Laboratory data

Sn (Fd-3m, gray tin, relative to white tin, 298.15 K) by measurement -> formation enthalpy -2.1 kJ/mol
MgCr2O4 (298 K) by measurement -> formation enthalpy -1786.1 kJ/mol
BaSO4 (298 K) by measurement -> formation enthalpy -1466 kJ/mol
UO2 by measurement -> formation enthalpy -1040 kJ/mol
Cd(CN)2 (298 K) by measurement -> formation enthalpy 162.3 kJ/mol
TiBr4 (298 K) by measurement -> formation enthalpy -648.5 kJ/mol
FePO4 (α, 298 K) by measurement -> formation enthalpy -1267 kJ/mol
CdTe (298 K) by measurement -> formation enthalpy -92.5 kJ/mol